Values from experiment

| formula | bond length [Å], lab-measured |
|---|---|
| SrH2 (Pnma, orthorhombic, shorter of two listed distances, for Sr-H) | 2.49 |
| CaWO4 (I41/a, scheelite, for W-O) | 1.783 |
| CsBr (Fm-3m, NaCl type (B1), for Cs-Br) | 3.615 |
| Tl4Pt(CN)4CO3 (P4/mcc, tetragonal, for Pt-C) | 1.98 |
| YBa2Cu4O8 (Cmmm, Y-124, Cu2-O3 site pair, for Cu-O) | 1.95 |
| SrTiO3 (for Ti-O) | 1.95 |
| KNO3 (II, N-O(2), uncorrected for thermal motion, for N-O, 373 K) | 1.229 |
| CdTe (for Cd-Te) | 2.806 |
| CaAl2Si2O8 (anorthite, mean of four bonds, tetrahedral Al site m0i0, for Al-O) | 1.744 |
| Cd (P63/mmc, hcp, for Cd-Cd) | 2.9731 |
| TaN (Fm-3m, NaCl type (B1), for Ta-N) | 2.168 |
| NaZn(OH)3 (P42/mbc, tetragonal, shortest of two Zn-O distances, for Zn-O) | 1.96 |